By experiment, one obtains for Al4SiO8 (at 589.3 nm, mullite, greatest principal value) a refractive index of 1.6525.
By experiment, one obtains for Si3N4 (at 589 nm, β, along c) a refractive index of 2.11.
By experiment, one obtains for HgS (at 1600 nm, α, in the basal plane, 298 K) a refractive index of 2.6633.
By experiment, one obtains for Mn7Zn4(AsO4)2(SiO4)2(OH)8 (Cmce, at 589 nm, kolicite, least principal value) a refractive index of 1.779.
By experiment, one obtains for Cu3(MoO4)2(OH)2 (P21/c, at 589 nm, lindgrenite, least principal value) a refractive index of 1.93.
Measurements on Tb3Ga5O12 (at 633 nm, 300 K) yield a refractive index of 1.976.
By experiment, one obtains for BaCl2 (at 589 nm, least principal value) a refractive index of 1.73.
By experiment, one obtains for YAlO3 (perovskite, 0.5% Ce-doped) a refractive index of 1.94.